Researchers measured Cd2GeSe2Te2 (hexagonal) and found that its unit cell is a = 5.69 Å, c = 11.32 Å.
When (MnCl)LaNb2O7 (powder, tetragonal, 298 K) is measured, the unit cell is a = 3.899 Å, c = 12.04 Å.
Researchers measured Ni0.730P0.195Sn0.075 (Fm-3m, C6Cr23 type, composition from microprobe) and found that its unit cell is a = 11.118 Å.
When EuWO0.84N2.16 (Pm-3m, cubic perovskite) is measured, the unit cell is a = 3.947 Å.
Researchers measured In2MgO4 (cubic) and found that its unit cell is a = 8.828 Å.
When Zr92.5Sc11Y4O207.5 (t' (tetragonal), pseudo-cubic fluorite-type cell) is measured, the unit cell is a = 5.098 Å, c = 5.135 Å.
Researchers measured NaInSi2O6 (pyroxene) and found that its unit cell is c = 5.359 Å.
When PbTe (doped with 0.7 at.% Tl) is measured, the unit cell is a = 6.471 Å.